PbSO4 (specific gravity relative to water) | lab-measured | density 6.3 g/cm³
Pb (printed as specific gravity, 273 K) | lab-measured | density 11 g/cm³
Ag2S (298 K) | lab-measured | density 7.3 g/cm³
NiTe2 (P-3m1, powder, CdI2 type) | lab-measured | density 7.7 g/cm³
UO3 (β, monoclinic) | lab-measured | density 8 g/cm³
AlSb (F-43m, sphalerite) | lab-measured | density 4.2 g/cm³
RbSr2Br5 (Eu-doped) | lab-measured | density 4.2 g/cm³
Cr0.2Mn0.2Fe0.4Ni0.2 (polycrystal, fcc) | lab-measured | density 7.9 g/cm³
Al | lab-measured | density 2.7 g/cm³
B6O | lab-measured | density 2.6 g/cm³
YSi2 (β) | lab-measured | density 4.4 g/cm³
Mg2SiO4 (Pnma, polycrystal, forsterite, theoretical density, 298 K) | lab-measured | density 3.2 g/cm³